Values from experiment

By experiment, one obtains for Ni (for H, 703 to 1123 K) a diffusion prefactor D0 of 0.0095 cm²/s. Measurements on Pb0.798Tl0.202 (for Pb, 480 to 596 K) yield a diffusion prefactor D0 of 0.65 cm²/s. By experiment, one obtains for PbS (at minimum total pressure, for Pb, 773 to 1073 K) a diffusion prefactor D0 of 8.6e-05 cm²/s. Measurements on NaAlSi3O8 (self-diffusion, for Na, 473 to 873 K) yield a diffusion prefactor D0 of 2.3e-06 cm²/s. By experiment, one obtains for V (bcc, dilute limit, lower of two temperature ranges, for H) a diffusion prefactor D0 of 0.00031 cm²/s. Measurements on KAl11O17 (P63/mmc, β-alumina, for K, in the basal plane, 473 to 673 K) yield a diffusion prefactor D0 of 7.8e-05 cm²/s. Measurements on NaCl (lattice diffusion, for Cl) yield a diffusion prefactor D0 of 120 cm²/s. By experiment, one obtains for Ti (α, for Fe, 973 to 1123 K) a diffusion prefactor D0 of 0.00012 cm²/s. Measurements on Co2SiO4 (Pnma, olivine, at unit SiO2 activity, for Co) yield a diffusion prefactor D0 of 6500 cm²/s. Measurements on Nb (polycrystal, for U, 1773 to 2273 K) yield a diffusion prefactor D0 of 0.0089 cm²/s. By experiment, one obtains for Si (for B) a diffusion prefactor D0 of 0.76 cm²/s. By experiment, one obtains for LiF (for Li, 923 to 1073 K) a diffusion prefactor D0 of 91 cm²/s. Measurements on InAs (for Cd) yield a diffusion prefactor D0 of 0.00044 cm²/s. Measurements on Ge (for Ge, 673 to 1173 K) yield a diffusion prefactor D0 of 6.2 cm²/s. Measurements on Fe0.94O (for Fe, 973 to 1613 K) yield a diffusion prefactor D0 of 0.0086 cm²/s. Measurements on Mg1.72Fe0.28SiO4 (olivine, Fe-Mg interdiffusion, extrinsic, for Mg, 1250 to 1570 K) yield a diffusion prefactor D0 of 5.38e-05 cm²/s.